{"formula": "S (Fddd, alpha orthorhombic, 323 to 351 K)", "source": "experimental", "linear thermal expansion coefficient [10⁻⁶/K]": 86.33}
{"formula": "TiO2 (1400 K)", "source": "experimental", "linear thermal expansion coefficient [10⁻⁶/K]": 11}
{"formula": "MnO2 (β, along a, 298 to 773 K)", "source": "experimental", "linear thermal expansion coefficient [10⁻⁶/K]": 6.69}
{"formula": "CaWO4 (along a, 400 K)", "source": "experimental", "linear thermal expansion coefficient [10⁻⁶/K]": 11.2}
{"formula": "Cu (tube)", "source": "experimental", "linear thermal expansion coefficient [10⁻⁶/K]": 16.9}
{"formula": "La0.9Sr0.1CrO3 (513 to 1273 K)", "source": "experimental", "linear thermal expansion coefficient [10⁻⁶/K]": 10.7}
{"formula": "Sn (white, 293 K)", "source": "experimental", "linear thermal expansion coefficient [10⁻⁶/K]": 21.9}
{"formula": "Rh (293 to 773 K)", "source": "experimental", "linear thermal expansion coefficient [10⁻⁶/K]": 9.6}
{"formula": "SiO2 (high cristobalite, 483 to 623 K)", "source": "experimental", "linear thermal expansion coefficient [10⁻⁶/K]": 5.9}
{"formula": "BN (hexagonal, pyrolytic, along c)", "source": "experimental", "linear thermal expansion coefficient [10⁻⁶/K]": 20}
{"formula": "(ZrO2)0.97(Y2O3)0.03 (ceramic, 3 mol% Y2O3, 298 K)", "source": "experimental", "linear thermal expansion coefficient [10⁻⁶/K]": 9.6}
{"formula": "Nb (273 to 673 K)", "source": "experimental", "linear thermal expansion coefficient [10⁻⁶/K]": 7.39}
{"formula": "LiYF4 (I41/a, in the basal plane, 300 K)", "source": "experimental", "linear thermal expansion coefficient [10⁻⁶/K]": 13.3}
{"formula": "Al", "source": "experimental", "linear thermal expansion coefficient [10⁻⁶/K]": 23.03}
{"formula": "Ca2SiO4 (β, 298 to 1273 K)", "source": "experimental", "linear thermal expansion coefficient [10⁻⁶/K]": 14.4}
{"formula": "ZrSiO4 (ceramic)", "source": "experimental", "linear thermal expansion coefficient [10⁻⁶/K]": 3}